composition	Curie temperature (experimental) [K]
Ni0.65Fe0.35	900
MnAs (hexagonal)	318
Ni0.2Mg0.8Fe2O4 (Fd-3m, ceramic, spinel, quenched from 1570 K)	673
Co2TaAl (Fm-3m, L2_1)	260